Measured properties

W3Os (approximate) was studied experimentally, and its density equals 19.9 g/cm³.
As measured, Tl3SbS4 (P1, X-ray density) is found to have a density of 6.45 g/cm³.